As measured, TiO2 (P42/mnm, at 589 nm, rutile, synthetic, along c) is found to have a refractive index of 2.9.

As measured, CsHgCl3 is found to have a refractive index of 1.792.

As measured, As4S4 (at 671 nm, realgar, middle principal value) is found to have a refractive index of 2.59.

As measured, Mg2Si (at 550 nm, approximate value) is found to have a refractive index of 4.

HgS (at 5300 nm, trigonal, in the basal plane) was studied experimentally, and its refractive index equals 2.6257.

As measured, KAlSi3O8 (P-1, at 589 nm, microcline, fully ordered, least principal value) is found to have a refractive index of 1.518.

As2S3 (amorphous, film, as-evaporated, used for 514 and 633 nm) was studied experimentally, and its refractive index equals 2.5.

SiO2 (at 50000 nm, α-quartz, along c) was studied experimentally, and its refractive index equals 2.262.

As measured, Ge (infrared window material) is found to have a refractive index of 4.

As measured, (NH4)2WO4 (at 589 nm) is found to have a refractive index of 1.709.

PbCO3 (cerussite, yellow light, greatest principal value) was studied experimentally, and its refractive index equals 2.0745.

As measured, BaF2 (long-wavelength electronic limit n_inf, extrapolated) is found to have a refractive index of 1.4663.

As measured, Rh(NH3)3(NO2)3 (at 589 nm, least principal value) is found to have a refractive index of 1.7.

As measured, FeSi2 (film, at 6199 nm, β, orthorhombic, epitaxial on Si) is found to have a refractive index of 5.706.

As measured, LiNbO3 (at 633 nm, trigonal, congruent composition, in the basal plane) is found to have a refractive index of 2.2868.

SiO2 (amorphous, fiber glass) was studied experimentally, and its refractive index equals 1.45.

As measured, Ca3V8O22(H2O)15 (at 589 nm, sherwoodite, along c) is found to have a refractive index of 1.735.

As measured, Mg2SiO4 (at 589 nm, β, grown with 5% brucite mineralizer, least principal value) is found to have a refractive index of 1.689.

C (Fd-3m, at 10000 nm, diamond, type IIa, 298 K) was studied experimentally, and its refractive index equals 2.376.

As measured, Ca16Si24O60(OH)8(H2O)14 (P-1, at 589 nm, gyrolite, natural mineral, greatest principal value) is found to have a refractive index of 1.549.

As measured, CaCO3 (P63/mmc, at 589 nm, vaterite, along c) is found to have a refractive index of 1.65.

As measured, NH4H2PO4 (wavelength within 546-633 nm, in the basal plane) is found to have a refractive index of 1.53.

As measured, Cs2SeO4 (at 589 nm, orthorhombic, least principal value) is found to have a refractive index of 1.5989.

LiAlSi2O6 (C2/c, at 589 nm, spodumene, least principal value) was studied experimentally, and its refractive index equals 1.65.

As measured, ZrSiO4 (at 590 nm, zircon, high zircon, along c) is found to have a refractive index of 2.015.

As measured, PbTlAs5S9 (Pbca, at 589 nm, hutchinsonite, least principal value) is found to have a refractive index of 3.078.

As measured, CsBr (at 5000 nm) is found to have a refractive index of 1.66.

S (at 589 nm, biaxial sulfur, least principal value) was studied experimentally, and its refractive index equals 1.95.

As measured, Ce2(MoO4)3 (at 667 nm, tetragonal, along c) is found to have a refractive index of 2.0067.

As measured, KAlSi2O6 (at 589 nm, leucite (low, tetragonal), least principal value) is found to have a refractive index of 1.508.

As measured, Ca7Mg(SiO4)4 (Pnn2, at 589 nm, bredigite, least principal value) is found to have a refractive index of 1.712.

As measured, PbFCl (at 589 nm, least principal value) is found to have a refractive index of 2.006.